Ag3AsS3 (proustite, along c, 295 K) was studied experimentally, and its electronic permittivity equals 6.3.

As measured, Ag0.4In1.6Te2.6 (298 K) is found to have an electronic permittivity of 12.

AgCl (Fm-3m, NaCl type) was studied experimentally, and its electronic permittivity equals 4.

As measured, GaAs (single-oscillator extrapolation to long wavelength) is found to have an electronic permittivity of 11.